## Mg (printed as relative density)
Experimental results
density: 1.7 g/cm³

## Pb4Bi6S9Se4 (weibullite)
Experimental results
density: 6.97 g/cm³

## BaAl2Si2O8 (paracelsian, X-ray density)
Experimental results
density: 3.34 g/cm³

## PdS (P42/m, tetragonal)
Experimental results
density: 6.728 g/cm³

## Cu3AsS4 (lusonite, mineral, 298 K)
Experimental results
density: 4.478 g/cm³

## Pd1.99As0.81Bi0.20 (palladobismutharsenide, calculated from X-ray cell)
Experimental results
density: 10.8 g/cm³

## Cu2GeS3 (high-temperature form)
Experimental results
density: 4.45 g/cm³

## SrLaAlO4 (I4/mmm, tetragonal)
Experimental results
density: 5.93 g/cm³

## PbAl3(PO4)2(OH)5(H2O) (plumbogummite)
Experimental results
density: 4.01 g/cm³

## K2NaMoF6 (Fm-3m, powder, elpasolite)
Experimental results
density: 3.2 g/cm³

## LaCl3
Experimental results
density: 3.82 g/cm³

## SiO2 (quartz, average of seven specimens)
Experimental results
density: 2.6509 g/cm³

## CaSe
Experimental results
density: 3.82 g/cm³

## Cu0.71Zn0.29 (70-30 brass)
Experimental results
density: 8.5 g/cm³

## TiO2 (Pbcn, TiO2 II (α-PbO2 type))
Experimental results
density: 4.329 g/cm³

## NiO (298 K)
Experimental results
density: 6.67 g/cm³